Laboratory data

[measured] BaB2O4 (β, 298 K): density = 3.9 g/cm³
[measured] Mn0.93Ti0.07O (Fm-3m, NaCl type, pycnometric, includes lattice vacancies): density = 5.3 g/cm³
[measured] SiS2 (Ibam, orthorhombic): density = 2 g/cm³
[measured] Na2B4O7(H2O)10 (borax, specific gravity of mineral): density = 1.7 g/cm³
[measured] NiAs2 (Pnnm, rammelsbergite, calculated from cell): density = 7.1 g/cm³
[measured] KBr (Fm-3m, NaCl type): density = 2.8 g/cm³
[measured] CrBe2: density = 4.3 g/cm³
[measured] Ag2HgI4 (cubic): density = 5.9 g/cm³